Measured properties

## Rb2Mo6S6 (P63/m)
Measured results
unit cell: c = 4.44 Å

## Ag3CuS2 (I41/amd, jalpaite)
Measured results
unit cell: a = 8.663 Å, c = 11.743 Å

## W2B (tetragonal)
Measured results
unit cell: a = 5.6 Å, c = 4.7 Å

## ZnO (P63mc, wurtzite, 298 K)
Measured results
unit cell: a = 3.243 Å, c = 5.195 Å

## AgPbAsS3 (marrite, monoclinic)
Measured results
unit cell: a = 7.271 Å

## SmFeAsO0.85F0.15 (P4/nmm, polycrystal, ZrCuSiAs type, nominal composition, 298 K)
Measured results
unit cell: a = 3.932 Å, c = 8.49 Å

## BaMnF6 (powder, BaGeF6 type)
Measured results
unit cell: a = 7.35 Å, c = 7.09 Å

## BeCu (Pm-3m, CsCl type (B2))
Measured results
unit cell: a = 2.703 Å